Measured properties

Researchers measured MgAl2O4 (373 K) and found that its thermal conductivity is 15.07 W/(m K).

Researchers measured Ti0.95Hf0.05NiSn (F-43m, half-Heusler, lattice part, electronic part subtracted by Wiedemann-Franz, 298 K) and found that its thermal conductivity is 5.2 W/(m K).

When Cu (ETP copper, 99.95% pure, 273.2 K) is measured, the thermal conductivity is 395 W/(m K).

When SiO2 (amorphous, silica glass, 293 K) is measured, the thermal conductivity is 1.25 W/(m K).

When SiC (ceramic, pressureless sintered) is measured, the thermal conductivity is 46 W/(m K).

When Pt (Fm-3m, fcc) is measured, the thermal conductivity is 71.2 W/(m K).

When Ag (pure, 273 K) is measured, the thermal conductivity is 410 W/(m K).

Researchers measured Si3N4 (ceramic, hot-pressed, representative value, 298 K) and found that its thermal conductivity is 25 W/(m K).

Researchers measured Al2O3 (ceramic, ceramic of density 3.8 g/cm3, 293 K) and found that its thermal conductivity is 29 W/(m K).

When Mo (99.84% pure, 373 K) is measured, the thermal conductivity is 138 W/(m K).

Researchers measured NaCl (halite, 293 K) and found that its thermal conductivity is 6.6 W/(m K).

When Tm (along c, 298 K) is measured, the thermal conductivity is 24.2 W/(m K).

Researchers measured Nb2AlC (211 MAX phase, 298 K) and found that its thermal conductivity is 20 W/(m K).

When K2Bi8S13 (polycrystal, approximate, total) is measured, the thermal conductivity is 2.8 W/(m K).

Researchers measured Ne (solid, 20 K) and found that its thermal conductivity is 0.3 W/(m K).

Researchers measured MoSe2 (film, exfoliated, 5 nm thick, in the basal plane, 300 K) and found that its thermal conductivity is 6.2 W/(m K).

Researchers measured CeFe2Co2Sb12 (Im-3, polycrystal, 6.5e+20 carriers per cm³, filled skutterudite, total, p-type, 98% dense, nominal Ce content, 298 K) and found that its thermal conductivity is 2.8 W/(m K).

When BaAg2SnSe4 (I222, lattice part, 298 K) is measured, the thermal conductivity is 0.5 W/(m K).

When LiH (polycrystal, pressed sample, 95% pure, in hydrogen, 773 K) is measured, the thermal conductivity is 4.31 W/(m K).

When Al2O3 (R-3c, ceramic, corundum, sintered corundum, 293 K) is measured, the thermal conductivity is 19.7 W/(m K).

Researchers measured Al2O3 (ceramic, >99.9% pure, solid-state sintered, 293 K) and found that its thermal conductivity is 38.9 W/(m K).

When MgAl2O4 (Fd-3m, spinel, 0% porosity, 473 K) is measured, the thermal conductivity is 13 W/(m K).

Researchers measured Gd (polycrystal, 173.2 K) and found that its thermal conductivity is 12 W/(m K).

When Cu0.893Ni0.107 (293 K) is measured, the thermal conductivity is 58.15 W/(m K).

Researchers measured Al2O3 (R-3c, ceramic, corundum, 400 K) and found that its thermal conductivity is 27.2 W/(m K).

When Pt (600 K) is measured, the thermal conductivity is 73.2 W/(m K).

When Mg2Al4Si5O18 (ceramic, cordierite, sample density 2.3 g/cm3, 573 K) is measured, the thermal conductivity is 2.59 W/(m K).

Researchers measured Ga (293 K) and found that its thermal conductivity is 40 W/(m K).

Researchers measured TiB2 (ceramic, hot-pressed, 97.6% dense, 298 K) and found that its thermal conductivity is 62.5 W/(m K).

Researchers measured FeS2 (pyrite, 295 K) and found that its thermal conductivity is 38.9 W/(m K).

When SrZrO3 (perovskite, 473 K) is measured, the thermal conductivity is 2.8 W/(m K).

When Ba3MgTa2O9 (perovskite, 773 K) is measured, the thermal conductivity is 3 W/(m K).